formula & method & superconducting temperature [K] \\
\hline
PtTh (Cmcm, B_f) & experiment & 0.44 \\
Al0.17Re0.83 (I-43m, A12 (α-Mn type)) & experiment & 3.35 \\
Nb3Ge (highest value, near ideal stoichiometry) & experiment & 23.2 \\
NbN (approximate value) & experiment & 14 \\
Si2Th (I41/amd, ThSi2 type (tI12)) & experiment & 3.2 \\
Mo5.25Nb0.75Se8 (R-3, Mo6PbS8 type) & experiment & 6.2 \\
Ir2Lu & experiment & 2.47 \\
Bi2Sr2CaCu2O8 (Bi2212, oxygen content 8+y) & experiment & 80 \\